Reported measurements

As measured, Be3Al2Si6O18 (P6/mcc, beryl, golden beryl variety, in the basal plane, 338.8 K) is found to have a thermal conductivity of 0.0346 W/(cm K). U (Cmcm, α, 673 K) was studied experimentally, and its thermal conductivity equals 0.326 W/(cm K). As measured, Y3Al5O12 (Nd-doped, 4.2e19 Nd per cm3, 82 K) is found to have a thermal conductivity of 0.84 W/(cm K). Ti (high-purity specimen, 1000 K) was studied experimentally, and its thermal conductivity equals 0.207 W/(cm K). As measured, SiC (F-43m, polycrystal, cubic (β), 303 K) is found to have a thermal conductivity of 1 W/(cm K). As measured, NiO (82 K) is found to have a thermal conductivity of 2.5 W/(cm K). LiAlSi2O6 (ceramic, β-spodumene, 10% apparent porosity, 398.2 K) was studied experimentally, and its thermal conductivity equals 0.0108 W/(cm K). MgO (approximate temperature, 1500 K) was studied experimentally, and its thermal conductivity equals 0.07 W/(cm K). As measured, Cu (fcc, 573 K) is found to have a thermal conductivity of 3.77 W/(cm K). As measured, LaCrO3 (perovskite) is found to have a thermal conductivity of 0.04 W/(cm K). As measured, Ta (1434 K) is found to have a thermal conductivity of 0.5715 W/(cm K). As measured, Zn (purity at least 99.9%, 80 K) is found to have a thermal conductivity of 1.38 W/(cm K). SiC (alpha, 1073 K) was studied experimentally, and its thermal conductivity equals 0.255 W/(cm K). SiC (P63mc, 3.5e+17 carriers per cm³, 6H, n-type, along c, 298 K) was studied experimentally, and its thermal conductivity equals 3.2 W/(cm K). Ge (typical value, high-purity specimen, 100 K) was studied experimentally, and its thermal conductivity equals 2.32 W/(cm K). CdTe (300 K) was studied experimentally, and its thermal conductivity equals 0.06 W/(cm K). As measured, U (973 K) is found to have a thermal conductivity of 0.44 W/(cm K). Ti (purity at least 99.9%, 1400 K) was studied experimentally, and its thermal conductivity equals 0.236 W/(cm K). As measured, Co0.07Fe2.93O4 (annealed at 1620 K in low-pressure O2, vacancy concentration 8e18 cm-3, 188.29 K) is found to have a thermal conductivity of 0.046 W/(cm K). AgCl (273 K) was studied experimentally, and its thermal conductivity equals 0.012 W/(cm K). As measured, LaB6 (ceramic, hot-pressed, 92.2% dense, 1300 K) is found to have a thermal conductivity of 0.54 W/(cm K). Pd (Fm-3m, fcc, 300 K) was studied experimentally, and its thermal conductivity equals 0.72 W/(cm K). As measured, Mo (1400 K) is found to have a thermal conductivity of 0.996 W/(cm K). As measured, C (Fd-3m, diamond, natural, type I, 293 K) is found to have a thermal conductivity of 9 W/(cm K).